Reported measurements

formula	thermal conductivity (measured) [W/(m K)]
In (tetragonal (tI2), 298 K)	82
W (773.15 K)	120